| formula | superconducting temperature [K], measured |
|---|---|
| Lu0.6Ca0.4Ba1.6Sr0.4Cu3O6.0 (powder, RE-123 structure, onset of diamagnetic shielding, oxygen content approximate) | 53 |
| YbGa1.15Si0.85 (P6/mmm, polycrystal, AlB2 type, onset) | 2.5 |
| Y2Ba4Cu8O16 (oxygen content nominal) | 80 |
| Pb (zero magnetic field) | 7.26 |
| Nb3Sn (A15, bulk) | 18.5 |
| Pr0.5Pt4Ge12 (Im-3, polycrystal, filled skutterudite, zero field, nominal composition, impurity phases present) | 7.66 |
| Re (film, approximate, depends on film formation temperature) | 7 |
| Nb3Sn (Pm-3n, A15, bulk) | 18.5 |
| Nb0.995Sn0.005 (arc-melted, homogenized at 1200 C) | 8.8 |
| CeCu2Si2 (tetragonal, crystal with competing A phase) | 0.67 |
| YMo6S8 | 2.6 |
| Fe3Sc2Si5 (Fe3Sc2Si5 type, tP40) | 4.52 |